Values from experiment

Researchers measured FeOOH (δ, Fe3+, second of two sites, for Fe, 0 K) and found that its hyperfine field is 505 kOe.
Researchers measured Fe0.918C0.082 (martensite, Fe nearest neighbour to octahedral C, for Fe, 80 K) and found that its hyperfine field is 279 kOe.
Researchers measured GdFe3 (hexagonal site, for Gd, 4.2 K) and found that its hyperfine field is 224 kOe.
When Fe2F5(H2O)7 (Fe3+ second of two fitted sites, for Fe, 1.3 K) is measured, the hyperfine field is 573 kOe.
Researchers measured GdFe3 (R-3m, PuNi3 type, b site, for Fe, 4.2 K) and found that its hyperfine field is 233 kOe.
Researchers measured La0.5Ca0.5Mn0.99Sn0.01O3 (transferred field at Sn on Mn site, ferromagnetic cluster component, low-temperature saturation value, for Sn) and found that its hyperfine field is 47 kOe.
When Sm3Fe5O12 (garnet, for Sm, 16 K) is measured, the hyperfine field is 2900 kOe.
When Fe0.983Al0.017 (average over all Fe sites, 0.83 wt% Al, for Fe, 298 K) is measured, the hyperfine field is 325.4 kOe.